Laboratory data

Experiment gives XeF2 (solid, sublimes at 114.3 C) a melting point of 129 °C.
Experiment gives Mo (rounded to nearest 100 °C) a melting point of 2600 °C.
Experiment gives Bi2Te3 a melting point of 585 °C.
Experiment gives CaFCl (incongruent) a melting point of 740 °C.